compound & method & unit cell \\
\hline
U3Si2 (tetragonal) & experiment & a = 7.315 Å, c = 3.893 Å \\
SrB3O4(OH)3(H2O) (colemanite type) & experiment & a = 8.794 Å, b = 11.471 Å, c = 6.263 Å \\
NCl3 (148 K) & experiment & a = 7.48 Å, b = 9.35 Å, c = 16.48 Å \\
CdSiP2 (I-42d, tetragonal) & experiment & a = 5.678 Å, c = 10.423 Å \\